Experimental results

Experiments find that NiSO4(H2O)4 (powder, orthorhombic indexing, Z = 4) has a unit cell of a = 5.81 Å, b = 13.2 Å, c = 7.77 Å.
Experiments find that WSi2 (tetragonal) has a unit cell of a = 3.21 Å, c = 7.88 Å.
Experiments find that ThPd3 (P63/mmc, powder, D0_24 (TiNi3 type)) has a unit cell of a = 5.858 Å, c = 9.814 Å.
Experiments find that Mn (β, complex cubic (20 atoms)) has a unit cell of a = 6.313 Å.
Experiment gives Tl (α hexagonal) a unit cell of a = 3.456 Å.
Experiment gives Co(NH3)6(BF4)2 (Fm-3m, K2PtCl6 type (J1_1)) a unit cell of a = 11.3 Å.
Experiment gives InLaS3 (orthorhombic) a unit cell of b = 21 Å.
Experiment gives KCeSiS4 (powder, monoclinic) a unit cell of a = 6.52 Å, b = 6.598 Å, c = 8.692 Å.